Values from experiment

composition, source, defect level below the conduction band [meV]
"ZnO (donor, Zn site, for Al)", measured, 55
"In0.53Ga0.47As (donor, Ti3+/4+, for Ti)", measured, 370
"Ge (donor, +/0, substitutional, for Bi)", measured, 12.8
"AlN (donor, activation energy, for Si)", measured, 250
"SiC (R3m, 15R, donor, h-site, for N, 4 K)", measured, 64
"GaAs (shallow donor, for Si)", measured, 5.8
"Si (D- state, binding of second electron to neutral donor, for P)", measured, 1.7
"Al0.25Ga0.75As (film, shallower oxygen-related electron trap, apparent emission activation energy, for O)", measured, 240
"SiC (F-43m, 3C, donor, for N, 6 K)", measured, 53.6
"Hg0.69Cd0.31Te (donor, approximate, for Fe)", measured, 80
"Si (donor, Nd 9.5e15 cm-3, for P)", measured, 45.64
"Ge (donor, substitutional, for Sb)", measured, 10.3